{"formula": "Pd (293 K)", "source": "lab-measured", "thermal conductivity [W/(cm K)]": 0.67}
{"formula": "Bi (in the basal plane, 373.2 K)", "source": "lab-measured", "thermal conductivity [W/(cm K)]": 0.0844}
{"formula": "SiC (P63mc, 6H, n-type, N and Al impurities about 1e19 per cm3, in the basal plane, 79 K)", "source": "lab-measured", "thermal conductivity [W/(cm K)]": 24}
{"formula": "PbZrO3 (ceramic, 74.5% dense, measured in vacuum, 428.2 K)", "source": "lab-measured", "thermal conductivity [W/(cm K)]": 0.013}
{"formula": "SiC (ceramic, α, hot pressed, 99.35% dense, 1-2 wt% Al, 1273 K)", "source": "lab-measured", "thermal conductivity [W/(cm K)]": 0.36}
{"formula": "LiF (83 K)", "source": "lab-measured", "thermal conductivity [W/(cm K)]": 0.93}
{"formula": "GeTe (lattice part, Bi-doped, p-type, 800 K)", "source": "lab-measured", "thermal conductivity [W/(cm K)]": 0.016}
{"formula": "C (amorphous, 298.2 K)", "source": "lab-measured", "thermal conductivity [W/(cm K)]": 0.0159}
{"formula": "ZrO2 (ceramic, 298 K)", "source": "lab-measured", "thermal conductivity [W/(cm K)]": 0.0195}
{"formula": "SiC (P63mc, 6H, anisotropic)", "source": "lab-measured", "thermal conductivity [W/(cm K)]": 4.89}
{"formula": "CoSi2 (polycrystal, 353 K)", "source": "lab-measured", "thermal conductivity [W/(cm K)]": 0.719}
{"formula": "Pt (purity at least 99.9%, 100 K)", "source": "lab-measured", "thermal conductivity [W/(cm K)]": 0.79}
{"formula": "KCl0.985Br0.015 (5.2 K)", "source": "lab-measured", "thermal conductivity [W/(cm K)]": 1.835}
{"formula": "W (at least 99.9% pure, 1600 K)", "source": "lab-measured", "thermal conductivity [W/(cm K)]": 1.07}
{"formula": "Ag (highly purified specimen, 1000 K)", "source": "lab-measured", "thermal conductivity [W/(cm K)]": 3.79}
{"formula": "Cu (99.999+% pure, 600 K)", "source": "lab-measured", "thermal conductivity [W/(cm K)]": 3.83}
{"formula": "Mg (at least 99.9% pure, 700 K)", "source": "lab-measured", "thermal conductivity [W/(cm K)]": 1.47}
{"formula": "Pd (291 K)", "source": "lab-measured", "thermal conductivity [W/(cm K)]": 0.763}
{"formula": "Si3N4 (300 K)", "source": "lab-measured", "thermal conductivity [W/(cm K)]": 0.19}
{"formula": "AgGaS2 (I-42d, chalcopyrite)", "source": "lab-measured", "thermal conductivity [W/(cm K)]": 0.015}
{"formula": "Ta (80 K)", "source": "lab-measured", "thermal conductivity [W/(cm K)]": 0.603}
{"formula": "NbC (face-centred cubic)", "source": "lab-measured", "thermal conductivity [W/(cm K)]": 0.1424}
{"formula": "Ti0.02Mg0.75Fe0.41Al1.85O4 (Fd-3m, spinel, 147.8 K)", "source": "lab-measured", "thermal conductivity [W/(cm K)]": 0.039}
{"formula": "C (Fd-3m, diamond, 298 K)", "source": "lab-measured", "thermal conductivity [W/(cm K)]": 25}